Reported measurements

(NH4)H2PO4 (tetragonal (-42m), low frequency, in the basal plane) was studied experimentally, and its static permittivity equals 57.
As measured, Ca5Nb2Ti0.2Zr0.8O12 (ceramic, at microwave frequency) is found to have a static permittivity of 34.
Li2MgTiO4 (ceramic, microwave frequency) was studied experimentally, and its static permittivity equals 17.25.
AlSb (ZnS structure) was studied experimentally, and its static permittivity equals 12.
SiO2 (quartz, slowly varying field, in the basal plane) was studied experimentally, and its static permittivity equals 4.49.
As measured, SiC (4H, 100 kHz to 1 MHz, along c, 298 K) is found to have a static permittivity of 10.32.
As measured, Al2O3 (ceramic, 99.5% purity, at 8.5 GHz, 298 K) is found to have a static permittivity of 9.37.
As measured, CdS (clamped, at 10 kHz, along c, 298 K) is found to have a static permittivity of 9.53.
As measured, Pb(Zn0.3333Nb0.6667)0.93Ti0.07O3 (perpendicular to [001] poling axis, constant stress, multidomain, in the basal plane, 298 K) is found to have a static permittivity of 3000.
As measured, Ba5NdTi3Ta7O30 (ceramic, tungsten bronze, at 1 MHz, sintered ceramic, 298 K) is found to have a static permittivity of 160.
As measured, NiFe2O4 (at 3 GHz, 300 K) is found to have a static permittivity of 12.7.
SiO2 (amorphous, film, CVD film, approximate value) was studied experimentally, and its static permittivity equals 4.2.
As measured, Pb0.98Sr0.02((Zr0.53Ti0.47)0.98Al0.01Nb0.01)O3 (ceramic, eps33 at constant stress, along poling axis, along c) is found to have a static permittivity of 800.
As measured, Ba0.8Pb0.12Ca0.08TiO3 (ceramic, poled, along poling axis, clamped (constant strain)) is found to have a static permittivity of 350.
As measured, Ge (approximate value) is found to have a static permittivity of 15.
Ba3La3Ti4NbO18 (ceramic, A6B5O18-type cation-deficient hexagonal perovskite, microwave frequency, sintered at 1480 C for 6 h) was studied experimentally, and its static permittivity equals 47.4.